The accepted value for the energy gap of Pb2GeSe4 is approximately 1.42 eV. Ag2SrGeS4 is a semiconductor with an energy gap of 1.73 eV. EuCdGeS4 is characterized by an energy gap of about 2.5 eV. Take the energy gap of Li2HgGeSe4 to be 2.27 eV.